W2B5 by measurement -> Vickers hardness 2700 kgf/mm²
Pb (Fm-3m, fcc, 100 g load, native lead) by measurement -> Vickers hardness 5 kgf/mm²
Pt0.761Ru0.239 (annealed; composition converted from wt% Ru) by measurement -> Vickers hardness 240 kgf/mm²
Mg70Ca10Al20 (amorphous, melt-spun metallic glass) by measurement -> Vickers hardness 199 kgf/mm²
CaLa2S4 (ceramic, hot-pressed at 1100 C, 99.7% dense) by measurement -> Vickers hardness 582 kgf/mm²
Pd (annealed) by measurement -> Vickers hardness 44 kgf/mm²
Al2O3 (ceramic, laser sintered, about 4.3% porosity) by measurement -> Vickers hardness 1682 kgf/mm²
ZrW2 (Fd-3m, Cu2Mg type, HV10) by measurement -> Vickers hardness 704 kgf/mm²